Reported measurements

Researchers measured NaF (villiaumite, 298.15 K) and found that its standard entropy is 12 cal/(mol K). When Eu2(SO4)3(H2O)8 (298 K) is measured, the standard entropy is 161 cal/(mol K). Researchers measured FeSiO3 (298 K) and found that its standard entropy is 23 cal/(mol K). When HgCl2 (298 K) is measured, the standard entropy is 35 cal/(mol K). Researchers measured CaO (298 K) and found that its standard entropy is 9.5 cal/(mol K). When Ga2Te3 (298 K) is measured, the standard entropy is 53 cal/(mol K). Researchers measured CuS (covellite, 298 K) and found that its standard entropy is 16 cal/(mol K). Researchers measured InN (wurtzite, 298.15 K) and found that its standard entropy is 10 cal/(mol K).